## RuO4 (298 K)
Lab-measured results
standard entropy: 141.1 J/(mol K)

## RbBr (Fm-3m, B1, 298 K)
Lab-measured results
standard entropy: 108.2 J/(mol K)

## Na2CO3 (298 K)
Lab-measured results
standard entropy: 136 J/(mol K)

## (Mg5Al)(Si3Al)O10(OH)8 (clinochlore, 298.15 K)
Lab-measured results
standard entropy: 397.6 J/(mol K)

## Tl2O (hexagonal, 298 K)
Lab-measured results
standard entropy: 126 J/(mol K)

## Ga (orthorhombic, 298.15 K)
Lab-measured results
standard entropy: 40.84 J/(mol K)

## Na (298 K)
Lab-measured results
standard entropy: 51.2 J/(mol K)

## Cu2O (298.15 K)
Lab-measured results
standard entropy: 92.52 J/(mol K)

## WO2Cl2 (298 K)
Lab-measured results
standard entropy: 200.8 J/(mol K)

## Be2SiO4 (R-3, phenakite, 298.15 K)
Lab-measured results
standard entropy: 64.5 J/(mol K)

## NaBr (298 K)
Lab-measured results
standard entropy: 87 J/(mol K)

## CuO (monoclinic, 298 K)
Lab-measured results
standard entropy: 42.7 J/(mol K)

## Ag2S (beta, 298 K)
Lab-measured results
standard entropy: 150.2 J/(mol K)

## Ce2O3 (P-3m1, D5_2 type, trigonal, 298 K)
Lab-measured results
standard entropy: 150.6 J/(mol K)

## Mg3Al2Si3O12 (Ia-3d, pyrope, assessed for consistency with phase equilibria, 298 K)
Lab-measured results
standard entropy: 266.36 J/(mol K)

## SiO2 (amorphous)
Lab-measured results
standard entropy: 48.9 J/(mol K)